formula, source, thermal conductivity [W/(m K)]
"Si3N4 (ceramic, α and β mixture, hot isostatically pressed, Mg, Fe, Al, W impurities)", experimental, 33
"Ge (Fd-3m, diamond, 293 K)", experimental, 61
Pb (273 K), experimental, 36
"Ti (commercial purity, 80 K)", experimental, 33